Reported measurements

Researchers measured BaTiO3 (tetragonal (C4v), along c) and found that its spontaneous polarisation is 26 μC/cm².
When Pb2KNb5O15 (293 K) is measured, the spontaneous polarisation is 28 μC/cm².
When K8Sr42Nb108O316 (295 K) is measured, the spontaneous polarisation is 24 μC/cm².
Researchers measured LiNbO3 (approximate) and found that its spontaneous polarisation is 80 μC/cm².